- TbFe10Cr2 (I4/mmm, ThMn12 type, 293 K): saturation moment per atom (experimental) 0.738 μB
- MnFe2O4 (Fd-3m, spinel, equals magnetisation extrapolated to 0 K): saturation moment per atom (experimental) 0.657 μB